Measured properties

P (red phosphorus, type V, prepared at 595 C for 20 h) by measurement -> density 2.38 g/cm³